Experimental results

compound	static permittivity (lab-measured)
SiO2 (quartz, at 30 MHz, in the basal plane, 298 K)	4.3
BN (hexagonal, in the basal plane, 300 K)	6.8
Ba0.85Sr0.15(Y0.5Ta0.5)O3 (ceramic, microwave frequency)	31
Pb0.76Ca0.24TiO3 (ceramic, along polarisation direction)	220
BeO (ceramic, at 1 MHz, 99.5% BeO dense ceramic, 298 K)	6.4
Ba2MgSi2O7 (ceramic, microwave frequency)	7
Nb2O5 (Pbam, T, axis 2, through the largest natural face, along normal to largest natural face)	95
BaTiO3 (unclamped, in the basal plane)	3600
TiTe3O8 (ceramic, at 4 GHz)	36
Ba3.948Sr0.252Sm9.2Ti18O54 (ceramic, at microwave frequency)	80
Ba2V2O7 (ceramic, at microwave frequency)	7
RbI (290 K)	4.9